Measured properties

| formula | unit cell, experimental |
|---|---|
| Zr0.913Y0.087O1.9565 (film, tetragonal t', as-deposited plasma-sprayed coating, 8.0 wt% yttria) | a = 3.615 Å, c = 5.162 Å |
| ThP (Fm-3m, NaCl type) | a = 5.818 Å |
| Ca5(PO4)3Cl (chlorapatite, monoclinic, P2_1/a setting) | a = 19.21 Å, b = 6.785 Å, c = 9.605 Å |
| Ni0.6Mg0.4Fe2O4 (Fd-3m, ceramic, spinel, slowly cooled (annealed)) | a = 8.355 Å |